Experimental results

| formula | refractive index, lab-measured |
|---|---|
| Na0.558Ca0.442Al1.442Si2.558O8 (at 589 nm, low plagioclase (andesine), greatest principal value) | 1.559 |
| Al2(PO4)(VO4)(H2O)6 (at 589 nm, metaschoderite, greatest principal value) | 1.626 |
| Al0.804Ga0.196As (at 826.6 nm, pseudo-optical function, no surface overlayer correction) | 3.124 |
| Y3Al5O12 (garnet, about 1% Nd-doped) | 1.82 |
| CaF2 (at 1000 nm) | 1.43 |
| Si (at 1550 nm) | 3.48 |
| Be3Al2Si6O18 (beryl, emerald gemstone) | 1.58 |
| CaAl2Si2O8 (at 589 nm, anorthite, high-temperature modification, greatest principal value) | 1.5883 |